composition & method & reflectance [%] \\
\hline
MnS2 (Pa-3, at 580 nm, hauerite) & experiment & 23.8 \\
Fe2O3 (at 590 nm, mean reflectance, strongly anisotropic) & experiment & 25.7 \\